{"formula": "Si (doped)", "source": "measured", "thermal conductivity [W/(m K)]": 150}
{"formula": "Mg1.08Fe0.92SiO4 (polycrystal, olivine, 298 K)", "source": "measured", "thermal conductivity [W/(m K)]": 3.4}
{"formula": "KGd(WO4)2 (Yb-doped, along c, 373 K)", "source": "measured", "thermal conductivity [W/(m K)]": 3.4}
{"formula": "KCl (194 K)", "source": "measured", "thermal conductivity [W/(m K)]": 10}
{"formula": "Ti (99.99%, 100 K)", "source": "measured", "thermal conductivity [W/(m K)]": 35}
{"formula": "C (graphite, pyrolytic graphite, perpendicular to layers, along c, 1000 K)", "source": "measured", "thermal conductivity [W/(m K)]": 1.6}
{"formula": "Ir (approximate design value)", "source": "measured", "thermal conductivity [W/(m K)]": 148}
{"formula": "(Ge0.333Ag0.333Bi0.333)Se (Fm-3m, rock salt, vacuum melted, equimolar cations)", "source": "measured", "thermal conductivity [W/(m K)]": 0.4}
{"formula": "La2Zr2O7 (pyrochlore, 1273 K)", "source": "measured", "thermal conductivity [W/(m K)]": 1.6}
{"formula": "Se (trigonal (point group 32), in the basal plane, 298 K)", "source": "measured", "thermal conductivity [W/(m K)]": 1.3}
{"formula": "UO2 (1273 K)", "source": "measured", "thermal conductivity [W/(m K)]": 3.3}
{"formula": "Sn (normal state; typical value, depends on purity and specimen size, 0.8 K)", "source": "measured", "thermal conductivity [W/(m K)]": 6000}
{"formula": "La2Te3 (I-43d, Th3P4 type)", "source": "measured", "thermal conductivity [W/(m K)]": 0.7}
{"formula": "Fe (1073 K)", "source": "measured", "thermal conductivity [W/(m K)]": 29}
{"formula": "ZrO2 (ceramic, 298 K)", "source": "measured", "thermal conductivity [W/(m K)]": 4.2}
{"formula": "Ni (99.2% pure, 1073.15 K)", "source": "measured", "thermal conductivity [W/(m K)]": 63}